composition, source, shear modulus [GPa]
"Fe (minimum over crystal directions, 298 K)", measured, 59.9
"Al5.1Li3Cu (icosahedral quasicrystal, 298 K)", measured, 35
"Cu (Hill average from measured single-crystal constants, 298 K)", measured, 47.7
Ti3SiC2 (P63/mmc), measured, 139
Fe, measured, 81.9
Ti3GeC2, measured, 142
"ZnO (zincite, isotropic average, 298 K)", measured, 46.8
Ti2AlC0.5N0.5 (211 MAX phase), measured, 123
"Mg (polycrystal, hcp)", measured, 18
"Tb (P63/mmc, hcp)", measured, 22.8
"FeSiO3 (ferrosilite, Voigt-Reuss-Hill average, 298 K)", measured, 52
Mg0.83Fe0.17O (polycrystal), measured, 112.4
"Ag (polycrystal, random orientation)", measured, 26.48
Te (A8), measured, 15.7
"GaAs (F-43m, zincblende, single-crystal C' = (C11-C12)/2)", measured, 32.85
"TiC (Fm-3m, NaCl type)", measured, 210